Reported measurements

formula, source, piezoelectric coefficient d11 [pC/N]
"SiO2 (quartz, average of three determinations, natural quartz, IRE 1945 sign convention)", lab-measured, 2.31
HgS (cinnabar), lab-measured, 19.1
SiO2 (quartz), lab-measured, -2.3
"SiO2 (quartz, X-cut plate)", lab-measured, 2.12
"Sr3TaGa3Si2O14 (langasite type, 298 K)", lab-measured, 4.9
AlPO4 (berlinite), lab-measured, -3
"SiO2 (longitudinal, force normal to electrodes)", lab-measured, 2.3
"SiO2 (quartz, left-handed)", lab-measured, 2.31
Te, lab-measured, 37
"SiO2 (trigonal, point group D3)", lab-measured, 2.2
"GaPO4 (alpha-quartz type, IEEE 176-1987 signs, right-handed crystal, 293 K)", lab-measured, 4.5
La3Ga4.1Al0.9SiO14 (langasite type), lab-measured, 6.188